formula, source, ferroelectric Curie temperature [°C]
Pb0.4Ba0.6Nb2O6 (tetragonal tungsten bronze), measured, 360
"Bi0.73Ba0.27Fe0.69Zn0.02Ti0.29O3 (ceramic, perovskite, Mn-doped)", measured, 510